Measured properties

Y1.82Th0.09O2.91 (ceramic, single-phase Y2O3 + 9 mol% ThO2, under 1% porosity, 298 K) | measured | Poisson's ratio 0.295
Re (hcp) | measured | Poisson's ratio 0.296
NaF | measured | Poisson's ratio 0.24
Gd3Sc2Ga3O12 (Ia-3d, garnet, Cr and Nd co-doped laser crystal) | measured | Poisson's ratio 0.28
GaP | measured | Poisson's ratio 0.31
C (amorphous, amorphous diamond) | measured | Poisson's ratio 0.12
TiB2 (ceramic, 0.16 wt% Ni, 6.0 um grains, density 4.56 g/cm3) | measured | Poisson's ratio 0.11
Si (-S12/S11, from single-crystal elastic constants, along [100], 298 K) | measured | Poisson's ratio 0.28
C (Fd-3m, diamond, nu21, single-crystal orientation value, along [100]) | measured | Poisson's ratio 0.104
Al2O3 (ceramic, hot pressed) | measured | Poisson's ratio 0.27
Al2O3 (ceramic, 99.7% alumina, bulk density 3.88 g/cm3) | measured | Poisson's ratio 0.25
Au (polycrystal, hard drawn) | measured | Poisson's ratio 0.421
CdTe | measured | Poisson's ratio 0.41
TaC (cubic) | measured | Poisson's ratio 0.24
Fe3O4 (magnetite, isotropic polycrystalline average) | measured | Poisson's ratio 0.26
NaCl (halite) | measured | Poisson's ratio 0.25
Sm (polycrystal, 300 K) | measured | Poisson's ratio 0.26
Si (in-plane, (111) wafer) | measured | Poisson's ratio 0.262
Ni (-S12/S11 from single-crystal compliances, along [100]) | measured | Poisson's ratio 0.366
Bi2Te2.7Se0.3 (polycrystal) | measured | Poisson's ratio 0.265
Co74Fe6B20 (amorphous, 298 K) | measured | Poisson's ratio 0.32
CaWO4 (tetragonal, Hill average of measured adiabatic single-crystal elastic constants, 293 K) | measured | Poisson's ratio 0.31
Co (α, hcp) | measured | Poisson's ratio 0.31
Al2O3 (α) | measured | Poisson's ratio 0.24
(Y2O3)0.91(ThO2)0.09 (polycrystal, cubic, 298 K) | measured | Poisson's ratio 0.29
GeO2 (amorphous) | measured | Poisson's ratio 0.192
Al2O3 (ceramic, sintered, bulk density 3.8) | measured | Poisson's ratio 0.23
BaTiO3 (ceramic, approximate value) | measured | Poisson's ratio 0.3
Cu (annealed, 773 K) | measured | Poisson's ratio 0.358
FeCO3 (siderite, isotropic polycrystal average) | measured | Poisson's ratio 0.32
Pt (polycrystal, cast, 291 K) | measured | Poisson's ratio 0.387
Cu (isotropic solid, 293 K) | measured | Poisson's ratio 0.35